{"formula": "La3Ga5.5Ta0.5O14 (langatate)", "source": "lab-measured", "piezoelectric coefficient e11 [C/m²]": -0.46}